Values from experiment

[measured] GdNi5 (hexagonal): Curie temperature = 30.85 K
[measured] MnCr2O4 (Fd-3m, normal spinel): Curie temperature = 55 K
[measured] BaFe12O19: Curie temperature = 743 K
[measured] Dy(BrO3)3(H2O)9 (approximate, from kink in parallel susceptibility): Curie temperature = 0.17 K
[measured] Dy (helix to ferromagnet): Curie temperature = 87 K
[measured] EuO: Curie temperature = 69.23 K
[measured] Fe0.322Cr0.678: Curie temperature = 541 K
[measured] ZnMnF6: Curie temperature = 9.5 K
[measured] Y3Fe5O12 (garnet, ferrimagnetic Néel temperature): Curie temperature = 560 K
[measured] SrFe12O19 (P63/mmc, magnetoplumbite): Curie temperature = 740 K
[measured] GdNiGa (listed as T_C or temperature of peak magnetocaloric effect): Curie temperature = 30 K
[measured] Gd0.5Sr0.5CoO3 (Pnma, ceramic): Curie temperature = 162 K
[measured] Fe72Pt28 (approximate): Curie temperature = 371 K
[measured] Ni50Mn26Ga19Fe5 (melt-spun ribbon): Curie temperature = 383 K
[measured] TbNi4B: Curie temperature = 19 K
[measured] Ho (P63/mmc, hcp, helical to conical spiral): Curie temperature = 20 K
[measured] MnAlGe (P4/nmm, Cu2Sb type, tetragonal): Curie temperature = 518 K
[measured] GdCd3: Curie temperature = 12 K
[measured] Fe2O3 (γ): Curie temperature = 856 K
[measured] EuS (Fm-3m, NaCl type, approximate): Curie temperature = 18 K
[measured] CoAs0.25S1.75 (approximate): Curie temperature = 12 K
[measured] GdCo2 (amorphous, film): Curie temperature = 550 K
[measured] Co0.65Mn0.35 (approximate): Curie temperature = 140 K
[measured] ErAl2 (Fd-3m, C15): Curie temperature = 14 K
[measured] TiFe0.5Co0.5: Curie temperature = 45 K
[measured] USb0.8Te0.2: Curie temperature = 204 K
[measured] CeGa2 (hexagonal, antiferromagnetic between 8.2 and 11.4 K): Curie temperature = 8.2 K
[measured] EuGdCuTe3 (ferrimagnet): Curie temperature = 7.9 K
[measured] ErCo3B2: Curie temperature = 20 K
[measured] GdCo3B2: Curie temperature = 58 K
[measured] Y3Fe5O12 (polycrystal): Curie temperature = 552 K
[measured] Tb (ferromagnetic to helical transition): Curie temperature = 220 K